Values from experiment

Si (amorphous, film, hydrogenated (a-Si:H), typical value, varies with deposition conditions, Tauc plot) | experimental | optical gap 1.75 eV
ZnSe (film, sputtered, 271 nm thick, ellipsometry) | experimental | optical gap 2.61 eV
P3N5 (amorphous, film, approximate value) | experimental | optical gap 5.1 eV
P (black phosphorus, 5-layer flake, PL peak, photoluminescence) | experimental | optical gap 0.8 eV
YbFe2O4 (film, approximate, linear extrapolation of absorption coefficient, ~50 nm film on YSZ (111), optical absorption edge extrapolation) | experimental | optical gap 0.1 eV
Cs3Sb2Br9 | experimental | optical gap 2.3 eV
CuInSe2 (I-42d, chalcopyrite, direct, approximate) | experimental | optical gap 0.98 eV
TiO2 (amorphous, film, LPCVD at 200 C, optical absorption) | experimental | optical gap 3.44 eV
Se (amorphous, film, Tauc gap, optical absorption, 298 K) | experimental | optical gap 2.04 eV
Si (amorphous, film, hydrogenated a-Si:H, 12-13 at.% H, hot-wire CVD at 250 C) | experimental | optical gap 1.8 eV
Zn0.9Co0.1O (film, nominal 10% Co doping) | experimental | optical gap 3.1 eV
VOMoO4 (direct allowed extrapolation, lower of two edges, photoacoustic spectroscopy) | experimental | optical gap 0.9 eV
ZnO (P63mc, powder, wurtzite, submicron rods, UV-Vis DRS) | experimental | optical gap 3.3 eV
CdTe (film, sintered film) | experimental | optical gap 1.47 eV
CrO3 (crystalline phase) | experimental | optical gap 2.0 eV
P (monolayer, black phosphorus, optical absorption) | experimental | optical gap 1.73 eV